Reported measurements

## Ag3TlSe2 (298 K)
Measured results
standard entropy: 334 J/(mol K)